Values from experiment

- Cu (rounded, listed as longitudinal stiffness, 298 K): elastic constant C11 (lab-measured) 170 GPa
- Ta (bcc): elastic constant C11 (lab-measured) 266 GPa
- MnF2 (P42/mnm, rutile): elastic constant C11 (lab-measured) 100.2 GPa
- N2 (Pa-3, α, 10 K): elastic constant C11 (lab-measured) 2.8 GPa
- GaP (300 K): elastic constant C11 (lab-measured) 138.2 GPa
- KTaO3 (cubic, 298 K): elastic constant C11 (lab-measured) 431 GPa
- NaCl (Fm-3m, rock salt): elastic constant C11 (lab-measured) 46.78 GPa
- Ti (hexagonal, adiabatic, 298 K): elastic constant C11 (lab-measured) 162.4 GPa
- ZnS (300 K): elastic constant C11 (lab-measured) 104.6 GPa
- Al: elastic constant C11 (lab-measured) 114 GPa
- Si3N4 (P63/m, β, pressureless sintered polycrystal, single-crystal constants derived from X-ray elastic constants via Kröner model): elastic constant C11 (lab-measured) 410 GPa
- NiAl (Pm-3m, B2, 298 K): elastic constant C11 (lab-measured) 212 GPa
- Mo (adiabatic, 298 K): elastic constant C11 (lab-measured) 441 GPa
- ZnS (P63mc, α (B4), 298 K): elastic constant C11 (lab-measured) 123.4 GPa
- InSb (cubic): elastic constant C11 (lab-measured) 66.7 GPa
- Na3KAl4Si4O16 (nepheline, 298 K): elastic constant C11 (lab-measured) 79 GPa